Ce3Al11
Gap: 0 eV

aluminium telluride (Al2Te3)
Gap: 2.5 eV